Values from experiment

[experimental] B3N3H3Cl3: melting point = 357 K
[experimental] Bi: melting point = 548.4 K
[experimental] InSb: melting point = 798 K
[experimental] Ni: melting point = 1724 K